Measured properties

Task: give the experimental result for CaMg2.3Al0.7Fe0.1Al2.7Si1.2O10(OH)2 (mica, against Fe metal; octahedral Fe2+, 30% of area, for Fe, 298 K).
Answer: isomer shift 1.06 mm/s

Task: give the experimental result for Sb2O5 (relative to InSb, for Sb, 77 K).
Answer: isomer shift 9.9 mm/s

Task: give the experimental result for FeSn (relative to Fe metal, for Fe, 395 K).
Answer: isomer shift 0.34 mm/s

Q: What isomer shift has been measured for Sn (α, centre shift relative to SnO2 (BaSnO3), for Sn)?
A: 2.1 mm/s.

Task: give the experimental result for TmFe4B (against alpha-Fe, 2d+2c sites, 1 B neighbour, for Fe, 300 K).
Answer: isomer shift -0.2 mm/s

Task: give the experimental result for KAuBr4 (relative to 197Pt/Pt source, liquid helium temperature, for Au).
Answer: isomer shift 0.34 mm/s

Task: give the experimental result for (Fe0.77Al0.23)2O3 (Fe3+, relative to Fe foil, for Fe).
Answer: isomer shift 0.38 mm/s

Q: What isomer shift has been measured for Na2TeO3 (against 125I/Cu, for Te, 82 K)?
A: 0.4 mm/s.